composition & method & core-level binding energy [eV] \\
\hline
Th0.9Pr0.1O2 (3d, lower-energy of two signals, for Pr) & experiment & 937.5 \\
PrOCl (Pr 3d main peak, before sputtering, C 1s at 284.6 eV, for Pr) & experiment & 932.9 \\
Zn0.35Ni0.65O (Fm-3m, film, NaCl structure, O 1s, PLD film on quartz, C 1s at 284.8 eV, for O) & experiment & 529.9 \\
Al(OH)3 (bayerite, O 1s, for O) & experiment & 531.4 \\
CuO (2p, relative to highest occupied level, for Cu) & experiment & 933 \\
Si (L3 (2p3/2), for Si) & experiment & 99 \\
Se (amorphous, Se 3p, spin-orbit component not resolved, for Se) & experiment & 161.4 \\
Ni (2p1/2, for Ni) & experiment & 869.8 \\
Eu (4d, relative to vacuum level, for Eu) & experiment & 131.2 \\
Li4SiO4 (Li 1s, main peak (78% of intensity), crystalline, C 1s at 284.8 eV, for Li) & experiment & 55.1 \\
GaAs ((110) face, 3d, relative to valence band maximum, corrected for surface shift to bulk, for Ga) & experiment & 18.75 \\
CdTe (3d5/2, for Cd) & experiment & 404.7 \\
Hf (5s, for Hf) & experiment & 64.2 \\
Lu (4s1/2, for Lu) & experiment & 506 \\
Po (4p3/2, for Po) & experiment & 705 \\
Mo (2s, for Mo) & experiment & 2866 \\